Table 6. Band-gap energy of some solids
Material	$E_g$ (eV)
copper antimony diselenide (CuSbSe₂)	1.1
copper cadmium tin selenide	0.94